Experimental results

TiC (theoretical density) by measurement -> density 4.94 g/cm³
K3PO4 (orthorhombic, given as specific gravity) by measurement -> density 2.56 g/cm³
Er2Ge2O7 (α) by measurement -> density 6.99 g/cm³
NaY(SO4)2(H2O) (P3221, X-ray density) by measurement -> density 3.132 g/cm³
CuGaSe2 (I-42d, chalcopyrite, 298 K) by measurement -> density 5.57 g/cm³
Lu2O2S (hexagonal) by measurement -> density 9.02 g/cm³
Cd(ClO4)2(H2O)6 (P3m1) by measurement -> density 2.36 g/cm³
Gd2O3 (theoretical (fully dense)) by measurement -> density 7.41 g/cm³
Al (technical grade) by measurement -> density 2.7 g/cm³
Pb (cubic, 296 K) by measurement -> density 11.345 g/cm³
Gd2O2S (Tb-doped) by measurement -> density 7.34 g/cm³
SrO2(H2O)8 (P4/mmm) by measurement -> density 1.95 g/cm³
Eu2GeSe4 (α, monoclinic, calculated from X-ray cell, 296 K) by measurement -> density 5.86 g/cm³
NiSi2 (Fm-3m) by measurement -> density 4.86 g/cm³
CaAl(PO4)(OH)2(H2O) (foggite, orthorhombic) by measurement -> density 2.78 g/cm³
Si (film, polycrystalline silicon) by measurement -> density 2.3 g/cm³
Zn3As2 by measurement -> density 5.62 g/cm³
CeC2 (tetragonal) by measurement -> density 5.56 g/cm³
C (Fd-3m, diamond) by measurement -> density 3.518 g/cm³
NaAlSi2O6(H2O) (Ia-3d, analcime) by measurement -> density 2.27 g/cm³
Na7Al(CO3)2(HCO3)2F4 (barentsite, measured specific gravity) by measurement -> density 2.56 g/cm³
Ba(SCN)2(H2O)3 (298 K) by measurement -> density 2.286 g/cm³
Hg(NO3)2(H2O)0.5 (293 K) by measurement -> density 4.39 g/cm³
BaCa2Si3O9 (walstromite) by measurement -> density 3.67 g/cm³
(UO2)(MoO4)(H2O)4 (P21/c, umohoite, measured specific gravity) by measurement -> density 4.55 g/cm³
CdBr2 (R-3m, C19) by measurement -> density 5.192 g/cm³
Ba2Mn0.33In0.67UO6 (cubic perovskite type, from lattice constant) by measurement -> density 7.52 g/cm³
BaLi0.5Os0.5O3 (perovskite, X-ray density) by measurement -> density 7.094 g/cm³
W (β, cubic, X-ray density) by measurement -> density 18.94 g/cm³
SrC2 (cubic, theoretical) by measurement -> density 3.04 g/cm³
ZnIn2Te4 (β, chalcopyrite type) by measurement -> density 5.82 g/cm³
AlAsO4 (trigonal, 773 K) by measurement -> density 3.3 g/cm³